Values from experiment

[experimental] CuO (293 to 873 K): linear thermal expansion coefficient = 9.3 10⁻⁶/K